Experimental results

formula	core-level binding energy (measured) [eV]
ZrO2 (O 1s, for O)	529.4
Sn (4d3/2, for Sn)	25.7
Ti (3s, for Ti)	58.6
NaCl (2p1/2, for Cl)	201
Ni (M2 edge (3p1/2), for Ni)	68
Ta2O5 (4f, ionization energy from vacuum level, lower-energy peak, for Ta)	33.3
C (graphene, C 1s, sp2 carbon, epitaxial graphene on SiC, for C)	284.5
K2HAsO4 (2p3/2, charging-corrected, relative to vacuum, for K)	297.8
Mg (2p, for Mg)	49.95
Sb (3s1/2, for Sb)	944
CoO (1s, referenced to C 1s at 285.0 eV, for O)	530.4
Pt (film, fcc, 4f7/2, C 1s reference at 285.5 eV, for Pt)	71.1
TiO2 (O 1s, for O)	529.7
CdO (3p3/2, for Cd)	618
Fe2O3 (1s, referenced to C 1s at 285.0 eV, for O)	530.3
SnO2 (Sn 3d5/2, referenced to Au 4f5/2 at 87.0 eV, for Sn)	486
Cu (Cu 2p3/2, for Cu)	932.4
Tl2CaBa2Cu2O8 (ceramic, 4d5/2, scraped surface, C1s at 285.0 eV, sample about 80% this phase, for Ba)	87.9
Ga (3p1/2, for Ga)	107.3
Pt (4f7/2, for Pt)	71.12
MoS2 (S 2p, C 1s = 285 eV reference, for S)	162.8
Ge (2p3/2, bulk Ge, for Ge)	1217.2
B7O (hexagonal, 1s, highest of three components, for B)	189.62
V (3p, for V)	37.2